As measured, AgNO3 (298 K) is found to have a formation enthalpy of -124 kJ/mol.
FeS2 (298 K) was studied experimentally, and its formation enthalpy equals -178.5 kJ/mol.
As measured, MgSO4(H2O)1 (298 K) is found to have a formation enthalpy of -1601.2 kJ/mol.
As measured, InI (Cmcm, 298 K) is found to have a formation enthalpy of -115.9 kJ/mol.
NbCl3.13 (298 K) was studied experimentally, and its formation enthalpy equals -602.5 kJ/mol.
As measured, BaCl2 (orthorhombic) is found to have a formation enthalpy of -845 kJ/mol.
As measured, CeNi (Cmcm, CrB type) is found to have a formation enthalpy of -60.6 kJ/mol.
As measured, Ag2Se (α, 298 K) is found to have a formation enthalpy of -40.129 kJ/mol.
As measured, CuFeS2 is found to have a formation enthalpy of -176.98 kJ/mol.
As measured, Cr2O3 (298 K) is found to have a formation enthalpy of -1139.7 kJ/mol.
As measured, Co3O4 (298 K) is found to have a formation enthalpy of -880 kJ/mol.
Cs2WCl6 (298 K) was studied experimentally, and its formation enthalpy equals -1446 kJ/mol.
As measured, TaN (hexagonal) is found to have a formation enthalpy of -252.5 kJ/mol.
As measured, NbGe0.15 (298 K) is found to have a formation enthalpy of -16.69 kJ/mol.
As measured, KF (Fm-3m, B1, 298 K) is found to have a formation enthalpy of -562.4 kJ/mol.
As measured, Ti2O3 (α, 298 K) is found to have a formation enthalpy of -1521.6 kJ/mol.
As measured, CoAs is found to have a formation enthalpy of -56.9 kJ/mol.
As measured, NiSO4(H2O)7 (298 K) is found to have a formation enthalpy of -2976.3 kJ/mol.
As measured, HfSiO4 (I41/amd, hafnon (zircon structure), 298 K) is found to have a formation enthalpy of -2050.6 kJ/mol.
LiCl (Fm-3m, NaCl type, 298 K) was studied experimentally, and its formation enthalpy equals -401.7 kJ/mol.
As measured, Ti3O5 (298 K) is found to have a formation enthalpy of -2457.7 kJ/mol.
As measured, HfI4 (cubic, 298 K) is found to have a formation enthalpy of -493.7 kJ/mol.
As measured, DyOCl (298 K) is found to have a formation enthalpy of -978 kJ/mol.
As measured, Ir2S3 (second-law value, from rhombic sulfur, 298.15 K) is found to have a formation enthalpy of -207.1 kJ/mol.
As measured, P4S3 (Pnma, 298 K) is found to have a formation enthalpy of -224.2 kJ/mol.
TaC (extrapolated to x = 1 from TaC_x data, 298.15 K) was studied experimentally, and its formation enthalpy equals -144.1 kJ/mol.
Ba(IO3)2(H2O) (monoclinic, 298 K) was studied experimentally, and its formation enthalpy equals -1337 kJ/mol.
ZrO2 (monoclinic) was studied experimentally, and its formation enthalpy equals -1101 kJ/mol.
Al0.665Fe0.335 (ζ, 298 K) was studied experimentally, and its formation enthalpy equals -26.2 kJ/mol.
ZrO2 (baddeleyite, 298 K) was studied experimentally, and its formation enthalpy equals -1097.5 kJ/mol.
CoSi2 was studied experimentally, and its formation enthalpy equals -100 kJ/mol.
Ni(ClO3)2(H2O)6 (Pa-3, 298 K) was studied experimentally, and its formation enthalpy equals -1979 kJ/mol.